| composition | hyperfine field [T], lab-measured |
|---|---|
| Gd2Co7B3 (Gd 1b site, for Gd, 4.2 K) | 7.2 |
| Fe2O3 (maghemite, second of two components, for Fe, 77 K) | 52.4 |
| Yb5Fe2B6 (Fe1 6c site, for Fe, 80 K) | 12.2 |
| Tb(Ni0.99Fe0.01)2B2C (transferred field at Ni site, approximate, for Fe, 8 K) | 0.8 |
| MgFe2O4 (Fd-3m, spinel, octahedral site; formed in olivine heated at 1200 °C, for Fe, 298 K) | 48.7 |
| SmFeAsO (for Fe) | 4.98 |
| Fe2O3 (maghemite, tetrahedral A site, well crystallized, for Fe, 4 K) | 52 |
| Fe4N (γ', site 0 (no N near neighbours), for Fe) | 34.1 |
| Y1.5Gd1.5Fe5O12 (Ia-3d, powder, garnet, octahedral (a) site, for Fe, 298 K) | 50.1 |
| Fe2.5Cr0.5Al0.5Si0.5 (Fe with 8 Fe nearest neighbours (B site), for Fe, 298 K) | 25.31 |
| Fe (dilute impurity in iron host, for Co) | 28.7 |
| Fe (Im-3m, film, α (bcc), 10 nm Fe layers in as-deposited Fe/Ti multilayer, for Fe, 298 K) | 32.9 |
| GdCo4B (6i site, for Co, 4.2 K) | 5.7 |
| KFeF4 (extrapolated to 0 K, for Fe, 0 K) | 54 |
| Gd2Fe14C (8j2 site, for Fe, 4.2 K) | 39.3 |
| Gd2Fe14C (16k1 site, for Fe, 4.2 K) | 32.3 |